Measured properties

Experiments find that LiReO4 has a unit cell of a = 9.652 Å, b = 8.455 Å, c = 6.288 Å.
Experiment gives Cu0.20Y2Sn0.95S5 (orthorhombic) a unit cell of a = 11.249 Å, b = 7.699 Å, c = 3.785 Å.
Experiments find that NiO (fcc) has a unit cell of a = 4.177 Å.
Experiments find that Ti2Cu3 (P4/nmm, Ti2Cu3 type) has a unit cell of a = 3.14 Å.
Experiment gives InLa3Sn0.5Se7 a unit cell of a = 10.653 Å.
Experiments find that TiO2 (TiO2(B), monoclinic) has a unit cell of a = 12.164 Å, b = 3.735 Å, c = 6.513 Å.
Experiments find that LiSrGaF6 (P-31c, LiCaAlF6 type) has a unit cell of a = 5.164 Å, c = 10.33 Å.
Experiments find that SmCo4B (P6/mmm, CeCo4B type, 298 K) has a unit cell of a = 5.077 Å.
Experiments find that CdS (hexagonal) has a unit cell of a = 4.14 Å, c = 6.71 Å.
Experiment gives LiNbO3 (R3c, ferroelectric, 298 K) a unit cell of a = 5.15 Å, c = 13.863 Å.
Experiments find that Hg2Mn2SF6 (cubic) has a unit cell of a = 10.955 Å.
Experiments find that (Na2O)(Al2O3)5.33 (R3m, β″-Al2O3) has a unit cell of a = 5.59 Å.
Experiment gives Rb8Ta22O59 (11-L hexagonal) a unit cell of a = 7.506 Å, c = 43.194 Å.
Experiment gives Mg0.3Mn0.9Fe1.8O4 (Fd-3m, ceramic, spinel) a unit cell of a = 8.486 Å.
Experiments find that La2S3 (cubic, Ce2S3 type) has a unit cell of a = 8.706 Å.
Experiment gives Ca0.82Fe0.18SiO3 (ferrobustamite, natural sample, triclinic A-1 cell, Z = 12) a unit cell of a = 7.862 Å, b = 7.253 Å, c = 13.967 Å.